Experimental results

composition, source, activation energy of diffusion [eV]
"Ni (heavily hydrogen-charged, H-H elastic interactions raise value, for H)", experimental, 0.46